formula	thermal conductivity (measured) [W/(m K)]
Ga (along b, 194 K)	90
Cu (673 K)	379
Al (99% pure Al, 113 K)	215
Gd3Ga5O12 (garnet, Nd-doped)	7
Ge (294 K)	58.8
Si3N4 (ceramic, sintered, mean over range, 293 to 1273 K)	17.2
Mo (473 K)	134
SnO2 (ceramic, approximate typical value, dense, fine-grained, 773 K)	10
C (graphite, pyrolytic, in the basal plane, 2000 K)	262
SiO2 (quartz, along c, 298 K)	13
Cu (bonding wire)	394
BeO (ceramic, α, ~99% BeO, 3.008 g/cm3, 1073 K)	29
Ni (573 K)	67.3
Tl (373 K)	41.868
ThO2 (373 K)	10.48
ZnS (grade ZnS(s))	17
Ti2AlN (lattice part, sample a, higher residual resistivity ratio, 298 K)	31
AlN (ceramic, sintered substrate with a few % sintering aid)	180
Bi2Te3 (lattice part, 300 K)	1.4
SiC (polycrystal, β, cubic, CVD, approximate mean of 78 production runs, 298 K)	300
Gd3Ga5O12 (Ia-3d, garnet, undoped)	7.5
Dy (194 K)	9
TiC (approximate value, 2673 K)	40
Nd3S4 (300 K)	2.26
Ni0.889Cr0.111 (373 K)	18.957
BeO (ceramic, 99.5% pure, 423 K)	181
BeO (298 K)	273.7
Fe2O3 (1073 K)	3
C (diamond)	1489
SiO2 (amorphous, 500 K)	1.64
Bi2Te3 (p-type, 373 K)	0.979
Li (400 K)	72.1